In the laboratory, PbCrO4 (crocoite, 288 K) shows a density of 6.12 g/cm³.
In the laboratory, Ca3Al2Si3O12 (grossularite, printed as specific gravity) shows a density of 3.594 g/cm³.
According to lab measurements, Fe2TiO5 (pseudobrookite) has a density of 4.6 g/cm³.
In the laboratory, K2CO3(H2O)1.5 (monoclinic) shows a density of 2.155 g/cm³.
According to lab measurements, Co (hcp, 298 K) has a density of 8.71 g/cm³.
According to lab measurements, AsS (realgar, mineral, listed as specific gravity) has a density of 3.6 g/cm³.
In the laboratory, Cs2HgSn3S8 (orthorhombic, calculated from X-ray cell) shows a density of 4.231 g/cm³.
In the laboratory, ThGe1.5 (orthorhombic, distorted AlB2 type) shows a density of 9.34 g/cm³.
According to lab measurements, Mn3Al2(SiO4)3 (Ia-3d, garnet, given as specific gravity) has a density of 4.2 g/cm³.
According to lab measurements, TaP (tetragonal) has a density of 11.15 g/cm³.
According to lab measurements, CsI (Tl-doped, specific gravity) has a density of 4.51 g/cm³.
In the laboratory, GaAs (853 K) shows a density of 5.237 g/cm³.